| composition | optical gap [eV], experimental |
|---|---|
| CdGa2Se4 (perpendicular orientation) | 2.6 |
| Si0.78H0.20N0.02 (amorphous, film, hydrogenated, 20 at.% H, 2 at.% N, ellipsometry) | 1.6 |
| As34.25Se65.75 (amorphous, glass; edge at 15% transmission, 0.178 cm thick (absorption about 8 cm-1), optical transmission, 298 K) | 1.5 |
| TiO2 (P42/mnm, powder, rutile, indirect allowed Tauc plot, Kubelka-Munk, submicron particles, diffuse reflectance Tauc plot) | 3.0 |
| SiO0.343 (amorphous, film, hydrogenated, boron-doped, O/Si ratio from XPS, Tauc plot) | 1.9 |
| NiPS3 (charge-transfer gap, antiferromagnetic state, approximate, optical absorption, 20 K) | 1.8 |
| CdS (approximate optical threshold, optical absorption, 298 K) | 2.4 |
| TiO2 (undoped, Tauc exponent 1/2, UV-vis Tauc plot) | 3.1 |
| NiO | 4.2 |
| ZnO (P63mc, film, wurtzite, doped with 2 wt.% Co, direct, absorbance Tauc plot) | 3.4 |
| ZnSe (film, cubic, layer in ZnSe/ZnS bilayer, optical transmission) | 2.6 |
| Se (amorphous, absorption coefficient linear in photon energy minus gap, optical absorption, 298 K) | 2.0 |
| In2O3 (film, Sn-doped, In:Sn 9:1) | 3.8 |
| MoTe2 (indirect, bulk) | 1.0 |
| AgGaGe5Se12 (300 K) | 2.2 |
| GaN (film, hexagonal, direct, unintentionally n-type, on sapphire, optical transmission, 298 K) | 3.4 |
| Ca0.55Bi0.3MoO4 (ceramic, indirect, diffuse reflectance Tauc plot) | 3.1 |
| SiC (F-43m, zincblende, 300 K) | 2.2 |
| EuS (fcc, 4f to 5d t2g gap) | 1.6 |
| PbZr0.52Ti0.48O3 (powder, perovskite, annealed at 500 °C, 10 °C/min; ZrO2 impurity; fit 3.10-3.76 eV, diffuse reflectance Tauc plot) | 3.1 |
| In2O3 (film, direct allowed, 120 nm thick, annealed at 400 C, Tauc plot) | 3.6 |
| EuSe (Fm-3m, 4f-5d absorption edge, optical absorption) | 1.8 |
| CdS (film, cubic, nanocrystalline SILAR film, particle size 5-15 nm) | 2.6 |
| Cu2S (γ (chalcocite), indirect, converted from CdS, transmission and reflection, along c) | 1.4 |
| Sb2Se3 (film, deposited at 475 C source temperature, transmission, 298 K) | 1.2 |
| K2Fe4O7 (powder, UV-visible diffuse reflectance) | 1.4 |
| ZnO (P63mc, film, wurtzite, direct, spray pyrolysis on glass, 0.2 M precursor, Tauc plot, 298 K) | 3.2 |
| Si (amorphous, film, hydrogenated a-Si:H, parallel-plate PECVD, transmittance/reflectance) | 1.6 |
| SnO2 (amorphous, film, direct-allowed Tauc plot, as-deposited e-beam evaporated film, Tauc plot, 298 K) | 3.2 |
| ZnO (film, 4.4e+20 carriers per cm³, indium-doped, nanostructured film) | 3.3 |
| ZnO (powder, absorption edge near 390 nm, co-precipitated short rods about 150 nm wide, UV-visible diffuse reflectance) | 3.2 |
| Cu2ZnSnSe4 (film, reflection spectrum) | 1.0 |